Reported measurements

[lab-measured] V3Ga (Pm-3n, A15): unit cell = a = 4.817 Å